Measured properties

As measured, Al23O27N5 (ceramic) is found to have a microindentation hardness of 20 GPa.
As measured, CoO (1163 K) is found to have a microindentation hardness of 0.2 GPa.